{"formula": "ZrB2 (298 K)", "source": "lab-measured", "heat capacity [J/(mol K)]": 48.37}
{"formula": "NaCl (halite, 300 K)", "source": "lab-measured", "heat capacity [J/(mol K)]": 50.5}
{"formula": "SrBr2 (298.15 K)", "source": "lab-measured", "heat capacity [J/(mol K)]": 76.9}
{"formula": "TiO (s-A (low-temperature), 298 K)", "source": "lab-measured", "heat capacity [J/(mol K)]": 39.96}
{"formula": "IrS2 (298.15 K)", "source": "lab-measured", "heat capacity [J/(mol K)]": 65.9}
{"formula": "Al(OH)3 (P21/c, gibbsite, 298 K)", "source": "lab-measured", "heat capacity [J/(mol K)]": 91.7}
{"formula": "Pu (300 K)", "source": "lab-measured", "heat capacity [J/(mol K)]": 34.6}
{"formula": "BaO2 (298 K)", "source": "lab-measured", "heat capacity [J/(mol K)]": 70.7}
{"formula": "WO2.72", "source": "lab-measured", "heat capacity [J/(mol K)]": 68.283}
{"formula": "UAs2 (298.15 K)", "source": "lab-measured", "heat capacity [J/(mol K)]": 79.96}
{"formula": "MnF3 (298 K)", "source": "lab-measured", "heat capacity [J/(mol K)]": 91}
{"formula": "C (Fd-3m, diamond, 298 K)", "source": "lab-measured", "heat capacity [J/(mol K)]": 6.13}
{"formula": "Na2HPO4(H2O)12", "source": "lab-measured", "heat capacity [J/(mol K)]": 554}
{"formula": "HgI2", "source": "lab-measured", "heat capacity [J/(mol K)]": 79.8}
{"formula": "Mg3Si4O10(OH)2 (talc, 332 K)", "source": "lab-measured", "heat capacity [J/(mol K)]": 330}
{"formula": "H3BO3 (298 K)", "source": "lab-measured", "heat capacity [J/(mol K)]": 82}
{"formula": "C (graphite, mean over temperature range, 273 to 373 K)", "source": "lab-measured", "heat capacity [J/(mol K)]": 9.347}
{"formula": "Bi (at STP)", "source": "lab-measured", "heat capacity [J/(mol K)]": 26.3}
{"formula": "EuF3", "source": "lab-measured", "heat capacity [J/(mol K)]": 98}
{"formula": "BaO (Fm-3m, rock salt, 293 K)", "source": "lab-measured", "heat capacity [J/(mol K)]": 46}
{"formula": "ZnS (298 K)", "source": "lab-measured", "heat capacity [J/(mol K)]": 45.19}
{"formula": "Y (hexagonal close-packed, 273 K)", "source": "lab-measured", "heat capacity [J/(mol K)]": 25.1}
{"formula": "Pd", "source": "lab-measured", "heat capacity [J/(mol K)]": 26.18}
{"formula": "Fe2O3 (haematite, 298 K)", "source": "lab-measured", "heat capacity [J/(mol K)]": 103.85}
{"formula": "CdCO3 (R-3c, G0_2 (calcite type), 298.15 K)", "source": "lab-measured", "heat capacity [J/(mol K)]": 82.39}
{"formula": "Dy2O3 (298 K)", "source": "lab-measured", "heat capacity [J/(mol K)]": 116.27}
{"formula": "Cd (298 K)", "source": "lab-measured", "heat capacity [J/(mol K)]": 25.4}
{"formula": "Fe (α, bulk, constant pressure, 300 K)", "source": "lab-measured", "heat capacity [J/(mol K)]": 25.1}
{"formula": "CuCl (298 K)", "source": "lab-measured", "heat capacity [J/(mol K)]": 48.53}
{"formula": "P (white α, 298.15 K)", "source": "lab-measured", "heat capacity [J/(mol K)]": 23.825}
{"formula": "BN (273 K)", "source": "lab-measured", "heat capacity [J/(mol K)]": 17.9}
{"formula": "Cu (293 K)", "source": "lab-measured", "heat capacity [J/(mol K)]": 24.2}